Table 2. Bandgap of some solids
Material	$E_g$ (eV)
ReSi1.75	0.15
ReSi2	0.13